| composition | band gap [eV], experimental |
|---|---|
| LiNbO3 (indirect, approximate, varies with stoichiometry) | 3.8 |